Measured properties

[measured] Li3P (P63/mmc, Na3As type): unit cell = a = 4.273 Å, c = 7.594 Å
[measured] Ti3Li2CoO8 (ordered spinel): unit cell = a = 8.377 Å
[measured] Pb4AgSb5S12 (fizelyite): unit cell = a = 13.19 Å, b = 19.27 Å
[measured] K2ZrO3 (orthorhombic): unit cell = b = 6.97 Å
[measured] Ga (α, 293 K): unit cell = a = 4.519 Å, b = 7.659 Å, c = 4.526 Å
[measured] TbNiSn2 (LuNiSn2 type): unit cell = a = 16.062 Å, b = 4.425 Å, c = 14.605 Å
[measured] CuYbPbSe3 (orthorhombic): unit cell = c = 13.409 Å
[measured] MnS (rock-salt): unit cell = a = 5.223 Å
[measured] AgAlP2S6 (orthorhombic): unit cell = a = 7.711 Å, b = 10.838 Å, c = 20.863 Å
[measured] MnSe (Fm-3m, NaCl type): unit cell = a = 5.456 Å
[measured] Ca3In0.5Nb1.5Ga3O12 (Ia-3d, ceramic, garnet, small amount of second phase present): unit cell = a = 12.58 Å
[measured] AlN (Fm-3m, rocksalt): unit cell = a = 4.04 Å
[measured] Zn3Pb3TeP2O14 (trigonal): unit cell = a = 8.386 Å
[measured] CeCoGa (CeCoAl type): unit cell = a = 10.987 Å, b = 4.367 Å, c = 4.84 Å
[measured] (SnSe)1.15(V1.42Se2)4 (film, VSe2 sublattice of misfit layer compound): unit cell = a = 3.404 Å
[measured] KNdS2 (R-3m, α-NaFeO2 type): unit cell = c = 21.83 Å
[measured] MgSe (cF8): unit cell = a = 5.46 Å
[measured] Ni2PSi: unit cell = a = 5.927 Å, b = 4.98 Å, c = 13.633 Å
[measured] BaTiO3 (Pm-3m, cubic perovskite, above 125 C): unit cell = a = 4.009 Å
[measured] Nb0.92W0.08: unit cell = a = 3.268 Å
[measured] Ce2O3 (hexagonal): unit cell = a = 3.9 Å, c = 6.1 Å
[measured] UCoGa (P-62m, Fe2P type, along a): unit cell = a = 6.693 Å
[measured] Ni2HfAl (Fm-3m, Cu2MnAl type): unit cell = a = 6.081 Å
[measured] DyRu4P12 (Im-3, filled skutterudite): unit cell = a = 8.029 Å
[measured] Nb0.504N0.496 (Fm-3m, film, B1 (NaCl type)): unit cell = a = 4.395 Å
[measured] ScRu2 (P63/mmc, MgZn2 type (C14)): unit cell = a = 5.195 Å, c = 8.525 Å
[measured] VB2 (P6/mmm, C32, V-rich): unit cell = a = 2.998 Å, c = 3.056 Å
[measured] MnGeO3 (orthopyroxene (enstatite type)): unit cell = b = 9.25 Å
[measured] PCl5 (P4/n, tetragonal): unit cell = c = 7.44 Å
[measured] CuLaS2 (monoclinic, P21/b setting, unique axis c, gamma 98.73 deg): unit cell = a = 6.646 Å, b = 6.938 Å, c = 7.325 Å
[measured] La0.66Sr0.33MnO3 (film, pseudocubic perovskite, out-of-plane, 500 A epitaxial film under tensile strain on BaTiO3(001), pseudocubic cell, 298 K): unit cell = c = 3.841 Å
[measured] LiNiO2 (hexagonal layered): unit cell = a = 2.885 Å, c = 14.2 Å